Values from experiment

## B4C
Measured results
Poisson's ratio: 0.18

## Si (wafer substrate, approximate)
Measured results
Poisson's ratio: 0.23

## Li (83 K)
Measured results
Poisson's ratio: 0.36

## RbCoF3 (Pm-3m, perovskite (cubic), Hill average from single-crystal constants, 295 K)
Measured results
Poisson's ratio: 0.29

## W (from cubic elastic compliances, -s12/s11, along [100])
Measured results
Poisson's ratio: 0.28

## NaI (Fm-3m, rock salt, Hill average of single-crystal constants, 295 K)
Measured results
Poisson's ratio: 0.27

## Fe (293 K)
Measured results
Poisson's ratio: 0.29

## Zr (298 K)
Measured results
Poisson's ratio: 0.35

## Hf (P63/mmc, hcp)
Measured results
Poisson's ratio: 0.29

## ZrC0.94 (isotropic average from single-crystal stiffnesses; given for ZrC0.94 to ZrC0.89, 298 K)
Measured results
Poisson's ratio: 0.19

## Ta (polycrystal, 298 K)
Measured results
Poisson's ratio: 0.3

## TmZn (polycrystal average from single-crystal constants, 300 K)
Measured results
Poisson's ratio: 0.27